Measured properties

By experiment, one obtains for MnSe (Fm-3m, α, NaCl type, to NiAs type, approximate, 298 K) a transition pressure of 90 kbar. By experiment, one obtains for Si (shock stress, first transition, along [110]) a transition pressure of 103 kbar. By experiment, one obtains for AgNO3 (298 K) a transition pressure of 9.3 kbar. Measurements on SiO2 (quartz, to coesite, 2023 K) yield a transition pressure of 39.1 kbar. Measurements on NaAlSi2O6(H2O) (analcite II (monoclinic), to triclinic analcite III, 296 K) yield a transition pressure of 19 kbar. Measurements on BaMnO3 (BaMnO3-II, to BaMnO3-III, with heating) yield a transition pressure of 90 kbar.